Mn2Sn (approximate) by measurement -> Curie temperature -10 °C